Experimental results

[lab-measured] Pb(VO)2(PO4)2(H2O)3: monoclinic angle β = 90.22 °
[lab-measured] Na2Ni(SO4)2(H2O)4 (nickelblödite): monoclinic angle β = 100.7 °
[lab-measured] MgH6(SO4)4 (183 K): monoclinic angle β = 104.19 °
[lab-measured] CaNd2(UO2)(CO3)4(OH)2(H2O)6 (shabaite-(Nd)): monoclinic angle β = 90.3 °
[lab-measured] Ba2Zn3F10: monoclinic angle β = 112.3 °
[lab-measured] CeVO4 (monazite, high-pressure form): monoclinic angle β = 105.13 °
[lab-measured] KOH(H2O) (monoclinic angle is gamma in setting P1121/a): monoclinic angle β = 109.7 °
[lab-measured] CaMg(SiO3)2 (diopside, acute angle setting): monoclinic angle β = 74.2 °
[lab-measured] Li(UO2)B5O9(H2O): monoclinic angle β = 89.996 °
[lab-measured] K2CO3(H2O)1.5 (monoclinic): monoclinic angle β = 95.92 °
[lab-measured] FeTm4S7 (Y5S7 type): monoclinic angle β = 105.52 °
[lab-measured] MoCl3 (α): monoclinic angle β = 124 °
[lab-measured] Pb5S2I6 (monoclinic): monoclinic angle β = 98.04 °
[lab-measured] ThC2 (monoclinic): monoclinic angle β = 104 °
[lab-measured] Li2AlBO4 (P21/c setting): monoclinic angle β = 95.882 °
[lab-measured] CoSO4(H2O)6 (monoclinic): monoclinic angle β = 98.7 °
[lab-measured] Zn3O(SO4)2 (formed by heating natural sphalerite in air, 858 K): monoclinic angle β = 124.39 °
[lab-measured] Ni53.1Mn26.6Ga20.3 (14M martensite): monoclinic angle β = 94.3 °
[lab-measured] La5B2N6 (monoclinic): monoclinic angle β = 106.03 °
[lab-measured] CsB2H5O6 (P21/c setting, 298 K): monoclinic angle β = 92.06 °
[lab-measured] Cu2SiS3 (monoclinic): monoclinic angle β = 107.32 °
[lab-measured] Na4Ca(SO4)3(H2O)2 (eugsterite): monoclinic angle β = 116 °
[lab-measured] La5Ti5O17: monoclinic angle β = 97.17 °
[lab-measured] Ca2Fe5(Si8O22)(OH)2 (ferrotremolite (tremolite type)): monoclinic angle β = 104.5 °